Laboratory data

| formula | unit cell, experimental |
|---|---|
| Mg2Cu3Ge (Cu3Mg2Si type, hexagonal) | a = 5.058 Å, c = 8.051 Å |
| HoOCl (P4/nmm, PbFCl type) | a = 3.893 Å, c = 6.602 Å |